Experiments find that SnS2 (berndtite) has a formation enthalpy of -40 kcal/mol.
Experiment gives SiC (cubic, 298 K) a formation enthalpy of -17.5 kcal/mol.
Experiment gives TeO2 (291 K) a formation enthalpy of -77.58 kcal/mol.
Experiment gives EuCl2 (298 K) a formation enthalpy of -194 kcal/mol.
Experiments find that Re2O7 (298 K) has a formation enthalpy of -300 kcal/mol.
Experiment gives Ce2S3 (298 K) a formation enthalpy of -298.7 kcal/mol.
Experiments find that Ca2Al2SiO7 (gehlenite, 298 K) has a formation enthalpy of -953 kcal/mol.
Experiments find that BaPb3 (298 K) has a formation enthalpy of -42 kcal/mol.